Reported measurements

Q: What density has been measured for Ag (specific gravity relative to water, 293 K)?
A: 10.5 g/cm³.

Task: give the experimental result for BaTiO3 (Pm-3m, cubic perovskite).
Answer: density 6 g/cm³

Q: What density has been measured for SrCl2 (cubic, 298 K)?
A: 3.052 g/cm³.

Q: What density has been measured for Ti (P63/mmc, α, hexagonal close-packed, 293 K)?
A: 4.507 g/cm³.

Q: What density has been measured for Rb2.58Al21.81O34 (β-Al2O3)?
A: 3.62 g/cm³.

Q: What density has been measured for PtP2 (Pa-3)?
A: 9.01 g/cm³.

Task: give the experimental result for Co3(AsO4)2(H2O)8 (C2/m, erythrite, specific gravity, natural mineral).
Answer: density 3.06 g/cm³

Q: What density has been measured for CuLaS2 (P21/c, monoclinic, directly measured density)?
A: 5.29 g/cm³.

Q: What density has been measured for Ti3SiC2 (312 MAX phase)?
A: 4.5 g/cm³.

Task: give the experimental result for Na3Sb (α, hexagonal).
Answer: density 2.67 g/cm³

Task: give the experimental result for Ho2Si2O7 (P21/c, powder, type D (monoclinic)).
Answer: density 5.82 g/cm³

Q: What density has been measured for Na0.2Ca0.8Al1.8Si2.2O8 (bytownite, from specific gravity)?
A: 2.72 g/cm³.

Q: What density has been measured for GaTeI?
A: 4.75 g/cm³.

Task: give the experimental result for SiO2 (α-tridymite (high, hexagonal), at the transition temperature).
Answer: density 2.228 g/cm³

Task: give the experimental result for RbTiOAsO4.
Answer: density 4.018 g/cm³

Q: What density has been measured for Pb21Sb23S55Cl (dadsonite, calculated from cell)?
A: 5.51 g/cm³.